Reported measurements

As measured, KTa0.95Nb0.05O3 (approximate value) is found to have a ferroelectric Curie temperature of 60 K. As measured, TlGaSe2 (doped with 1% Fe) is found to have a ferroelectric Curie temperature of 105 K.